Laboratory data

Task: give the experimental result for Ge.
Answer: Poisson's ratio 0.28

Q: What Poisson's ratio has been measured for SiO2 (amorphous, substrate, approximate)?
A: 0.17.

Q: What Poisson's ratio has been measured for Al?
A: 0.343.

Task: give the experimental result for K (polycrystal).
Answer: Poisson's ratio 0.31